composition	diffusion prefactor D0 (lab-measured) [cm²/s]
GaAs (for O, 973 to 1173 K)	0.002
Fe (Im-3m, polycrystal, α, for W, 973 to 1173 K)	69
Fe (fcc, for Fe)	0.58
AgZn (Im-3m, β, A2 bcc, for Ag, 623 to 873 K)	0.00218
Bi2Te3 (C33, for Ag, along c, 573 to 773 K)	0.23
U (Im-3m, polycrystal, γ, for Fe, 1060 to 1263 K)	0.000269
Cu (for Au, 673 to 1323 K)	0.03
Zr (Im-3m, polycrystal, β, for Cr, 1209 to 1409 K)	0.00207
Ni0.7994Cr0.199Mn0.0016 (for Cr, 1373 to 1543 K)	1.9
U (Im-3m, γ (bcc), high-temperature linear part of Arrhenius plot, for Fe)	0.000269
Cu0.88Al0.12 (for Al, 973 to 1173 K)	0.375
NaAlSi3O8 (albite, for Na)	0.0012
Cr (Im-3m, bcc, for Cr)	970
Fe0.4Pd0.6 (polycrystal, for Fe, 1373 to 1523 K)	0.69
CaF2 (Fm-3m, fluorite, extrinsic, probably O-doped, for F)	0.0001
Ni (for Ni, 973 to 1673 K)	2.5